Values from experiment

By experiment, one obtains for Ag (at 206 nm) an extinction coefficient of 1.23.
By experiment, one obtains for GaAs (at 100000 nm) an extinction coefficient of 0.00278.